formula, source, standard entropy [J/(mol K)]
"Ca2Al2(OH)10(H2O)2.5 (AFm, 298 K)", measured, 450
B (298.15 K), measured, 5.8
"Mn (alpha, 298.15 K)", measured, 32.01
UAs2 (298.15 K), measured, 123.05
Hg2Br2 (298 K), measured, 220
Fe2SiO4 (298 K), measured, 148.32
KNO3 (298 K), measured, 133.1
"Fe3C (Pnma, cementite, 298 K)", measured, 104.6
"Cu2O (Pn-3m, cuprite, 298 K)", measured, 93.14
CuSO4(H2O)3 (298 K), measured, 225.1
Ti4O7 (298 K), measured, 194.94
"NaAlSiO4 (P63, nepheline, 298.15 K)", measured, 124.3